LiYF4 by measurement -> heat capacity 136 J/(mol K)
Na2MoO4 (298 K) by measurement -> heat capacity 142 J/(mol K)
NbC (296.11 K) by measurement -> heat capacity 37 J/(mol K)
CoSe2 (298 K) by measurement -> heat capacity 76 J/(mol K)
La (mean over the range, 273 to 373 K) by measurement -> heat capacity 26 J/(mol K)
Fe (constant pressure, 298 K) by measurement -> heat capacity 25 J/(mol K)
BeF2 (alpha) by measurement -> heat capacity 52 J/(mol K)
B2O3 (298 K) by measurement -> heat capacity 63 J/(mol K)
Al2SiO5 (sillimanite, 273 K) by measurement -> heat capacity 120 J/(mol K)
Au (293 K) by measurement -> heat capacity 26 J/(mol K)
U (mean value, about room temperature to 100 C) by measurement -> heat capacity 28 J/(mol K)
SiO2 (amorphous, fused silica, 300 K) by measurement -> heat capacity 44 J/(mol K)
HBO2 (monoclinic, 298.15 K) by measurement -> heat capacity 54 J/(mol K)
Be (at 273 or 293 K) by measurement -> heat capacity 17 J/(mol K)
Al2O3 (ceramic, dense alumina, approximate) by measurement -> heat capacity 81 J/(mol K)
KBr (Fm-3m, NaCl structure, zero-pressure intercept of linear fit, 298 K) by measurement -> heat capacity 50 J/(mol K)
AlSb (298 K) by measurement -> heat capacity 47 J/(mol K)
AlK(SO4)2 (298 K) by measurement -> heat capacity 193 J/(mol K)
Lu3Al5O12 (Ia-3d, garnet) by measurement -> heat capacity 350 J/(mol K)
MoSi2 (298.15 K) by measurement -> heat capacity 64 J/(mol K)
NaCl (298 K) by measurement -> heat capacity 50 J/(mol K)
Ni (273 to 293 K) by measurement -> heat capacity 25 J/(mol K)
CaSO4 (anhydrite) by measurement -> heat capacity 106 J/(mol K)
Fe3C (298 K) by measurement -> heat capacity 106 J/(mol K)